According to lab measurements, Na2SO3 (printed as specific gravity) has a density of 2.63 g/cm³.
According to lab measurements, AlN (whisker, from specific gravity) has a density of 3.3 g/cm³.
In the laboratory, Pb3CuO2(OH)2Cl2 (P21/m, chloroxiphite, highest of five widely varying values) shows a density of 6.93 g/cm³.
In the laboratory, Cr2S3 (rhombohedral, theoretical density) shows a density of 3.92 g/cm³.
According to lab measurements, WP has a density of 12.365 g/cm³.
According to lab measurements, MgC2 has a density of 2.07 g/cm³.
According to lab measurements, Fe2(SO4)3(H2O)9 (paracoquimbite, calculated from measured cell) has a density of 2.115 g/cm³.
According to lab measurements, VN0.38 (powder, hexagonal β) has a density of 5.987 g/cm³.
According to lab measurements, Os (printed as specific gravity) has a density of 22.5 g/cm³.
According to lab measurements, Sn (beta (white tin)) has a density of 7.37 g/cm³.
In the laboratory, TiO2 (I41/amd, anatase, specific gravity) shows a density of 3.84 g/cm³.
According to lab measurements, TaSi2 (hexagonal) has a density of 9.1 g/cm³.
According to lab measurements, LaGa0.92Sn0.08Sb2 (SmGaSb2 type) has a density of 6.82 g/cm³.
In the laboratory, Ca3.52Na0.48Al5.64Si6.36O24(CO3)0.88Cl0.12 (scapolite) shows a density of 2.71 g/cm³.
According to lab measurements, Fe3O4 (Fd-3m, spinel, calculated from cell) has a density of 5.197 g/cm³.
According to lab measurements, Na2CO3 (natrite) has a density of 2.55 g/cm³.
According to lab measurements, K4SnSe4 (orthorhombic, calculated from X-ray cell) has a density of 3.13 g/cm³.
In the laboratory, Pr2Pb(SiS4)2 (calculated from X-ray cell) shows a density of 4.299 g/cm³.
In the laboratory, CuS (hexagonal, 293 K) shows a density of 4.68 g/cm³.
According to lab measurements, Gd2O2S (ceramic, hexagonal, Pr,Ce-doped scintillator) has a density of 7.34 g/cm³.
In the laboratory, Rb (Im-3m, bcc (A2), 90 K) shows a density of 1.587 g/cm³.
According to lab measurements, KAlSi2O6 (leucite, printed as specific gravity) has a density of 2.5 g/cm³.
According to lab measurements, BeThN2 (hexagonal) has a density of 9.464 g/cm³.
According to lab measurements, Ca1.46AlSi0.55O6H3.78 (Ia-3d, katoite hydrogarnet, X-ray density) has a density of 2.887 g/cm³.